Measured properties

When YbS (Fm-3m) is measured, the bulk modulus is 72 GPa. When U (Cmcm, polycrystal, α) is measured, the bulk modulus is 111 GPa.